Measured properties

| formula | superconducting temperature [K], experimental |
|---|---|
| Ta33.5Nb33.5Hf11Sc7.37Mo3.63Ti11 (Im-3m, bcc, arc-melted, nominal composition) | 6.6 |